Values from experiment

| compound | magnetic order, measured |
|---|---|
| TbMnO3 (orthorhombically distorted perovskite, spiral (cycloidal) Mn spin order below about 27 K) | antiferromagnetic |
| Tb (planar ferromagnet, helical at higher temperature) | ferromagnetic |
| NdMg3 (second-type AF) | antiferromagnetic |
| Ir2MnGa (L21) | antiferromagnetic |
| ErVO3 (perovskite, canted) | antiferromagnetic |
| Er1.2Mo6Se8 | antiferromagnetic |
| MnCo1.012Ge0.988 (Pnma, polycrystal, TiNiSi type) | ferromagnetic |
| ErBa2Cu3O6.9 (Er moments, superconducting sample, oxygen content approximate) | antiferromagnetic |